Values from experiment

[measured] Y (P63/mmc, α): transverse speed of sound = 2420 m/s
[measured] Sn: transverse speed of sound = 1609 m/s
[measured] In (tetragonal, polarized [001]; from elastic constants, along [110]): transverse speed of sound = 946 m/s
[measured] CdS (P63mc, wurtzite, thickness shear, piezoelectrically stiffened, along a): transverse speed of sound = 1800 m/s
[measured] Zn4Si2O7(OH)2(H2O) (hemimorphite, single observed shear mode, near a-c plane; along = direction cosines, along [-0.584,0.006,-0.812], 298 K): transverse speed of sound = 2964 m/s
[measured] Fe0.95O (wüstite, isotropic aggregate average from single-crystal constants): transverse speed of sound = 2853 m/s
[measured] Al: transverse speed of sound = 3030 m/s
[measured] Zn4Si2O7(OH)2(H2O) (hemimorphite, single observed shear mode, near a-b plane; along = direction cosines, along [-0.978,0.209,0.021], 298 K): transverse speed of sound = 2633 m/s
[measured] V (polycrystal): transverse speed of sound = 2775 m/s
[measured] Zn4Si2O7(OH)2(H2O) (hemimorphite, single observed shear mode, near b-c plane; along = direction cosines, along [-0.014,0.492,0.870], 298 K): transverse speed of sound = 3163 m/s
[measured] CaAl2Si2O8 (anorthite, average over crystal directions, 298 K): transverse speed of sound = 3800 m/s
[measured] UO2 (Fm-3m, ceramic, fluorite, corrected to full density, 300 K): transverse speed of sound = 2750 m/s
[measured] SiO2 (amorphous, fused silica): transverse speed of sound = 3763 m/s
[measured] Au (polarised along [1-10], along [110]): transverse speed of sound = 874 m/s
[measured] Sb (R-3m, α-As type): transverse speed of sound = 1800 m/s
[measured] Ni (unmagnetised, hard, 293 K): transverse speed of sound = 3078 m/s